When Al2SiO5 (Pnma, sillimanite) is measured, the density is 3240 kg/m³.
When SrFe12O19 (P63/mmc, magnetoplumbite, theoretical density from unit cell, 298 K) is measured, the density is 5130 kg/m³.
Researchers measured Ru (293 K) and found that its density is 12210 kg/m³.
When SO3 (gamma, 263 K) is measured, the density is 2290 kg/m³.
Researchers measured Co3(AsO4)2(H2O)8 (C2/m, erythrite) and found that its density is 3060 kg/m³.
When C (Fd-3m, film, diamond, polycrystalline film on silicon, average over thickness) is measured, the density is 3450 kg/m³.
Researchers measured SiO2 (amorphous, 500 K) and found that its density is 2190 kg/m³.
When SiO2 (amorphous, 298 K) is measured, the density is 2200 kg/m³.
Researchers measured HfSi2 (Cmcm, C49) and found that its density is 8030 kg/m³.
When SiO2 (amorphous, filament) is measured, the density is 2188 kg/m³.
When V (323 K) is measured, the density is 6120 kg/m³.
Researchers measured Ni (99.94% pure, 273.15 K) and found that its density is 8800 kg/m³.